Experimental results

Experiments find that MgPr (Pm-3m, CsCl type, 298 K) has a unit cell of a = 3.888 Å. Experiment gives ZnS (β, 300 K) a unit cell of a = 5.409 Å.